Values from experiment

According to lab measurements, InAs (for Zn) has a diffusion prefactor D0 of 0.0042 cm²/s.
In the laboratory, Cu (for Au, 993 to 1350 K) shows a diffusion prefactor D0 of 0.54 cm²/s.
According to lab measurements, Hg0.8Cd0.2Te (undoped, above 250 C, for Hg) has a diffusion prefactor D0 of 0.0038 cm²/s.
According to lab measurements, Cu (for D, 720 to 1200 K) has a diffusion prefactor D0 of 0.0073 cm²/s.
According to lab measurements, Y2O3 (chemical diffusion, from oxidation of the metal in air, for O) has a diffusion prefactor D0 of 0.00143 cm²/s.
In the laboratory, Co0.599Ni0.401 (chemical interdiffusion, for Ni, 1153 to 1573 K) shows a diffusion prefactor D0 of 1.5 cm²/s.
According to lab measurements, Ag (for Pd, 1008 to 1212 K) has a diffusion prefactor D0 of 9.57 cm²/s.
In the laboratory, Ti (polycrystal, β, high-energy term of two-exponential fit, for V, 1173 to 1813 K) shows a diffusion prefactor D0 of 3.4 cm²/s.
In the laboratory, W (bcc, high-temperature part of curved Arrhenius plot, for W, 1705 to 3409 K) shows a diffusion prefactor D0 of 46 cm²/s.
According to lab measurements, UO2.16 (for O, 1073 to 1183 K) has a diffusion prefactor D0 of 0.0006 cm²/s.
In the laboratory, Si (interstitial diffusion, for K) shows a diffusion prefactor D0 of 0.0011 cm²/s.
In the laboratory, InSb (vapor diffusion, concentration dependence not taken into account, Q 1.60 eV, for Zn) shows a diffusion prefactor D0 of 5.5 cm²/s.
In the laboratory, W (chemical diffusion, for Li, 1363 to 1503 K) shows a diffusion prefactor D0 of 5 cm²/s.
According to lab measurements, Zr (α, chemical diffusion, for N, 923 to 1123 K) has a diffusion prefactor D0 of 0.15 cm²/s.
According to lab measurements, Si (substitutional-limited, for Au, 973 to 1573 K) has a diffusion prefactor D0 of 0.00275 cm²/s.
In the laboratory, Na (second of two exponential terms, for Na, 195 to 371 K) shows a diffusion prefactor D0 of 0.72 cm²/s.
According to lab measurements, ZrN (Fm-3m, polycrystal, rock-salt, chemical diffusion, for N, 1533 to 1993 K) has a diffusion prefactor D0 of 0.017 cm²/s.
According to lab measurements, Fe (Im-3m, α (bcc), for W) has a diffusion prefactor D0 of 69 cm²/s.
In the laboratory, Pd (for H, 230 to 1100 K) shows a diffusion prefactor D0 of 0.0029 cm²/s.
In the laboratory, Fe (dilute, for Cr, 1184 to 1665 K) shows a diffusion prefactor D0 of 0.0718 cm²/s.
In the laboratory, GaAs (Zn-doped, for S, 1173 to 1373 K) shows a diffusion prefactor D0 of 2.6e-05 cm²/s.
In the laboratory, W (bcc, for C) shows a diffusion prefactor D0 of 0.0092 cm²/s.
In the laboratory, Al (fcc, for Al) shows a diffusion prefactor D0 of 1.7 cm²/s.
In the laboratory, Ni (dilute solute, for W) shows a diffusion prefactor D0 of 11.1 cm²/s.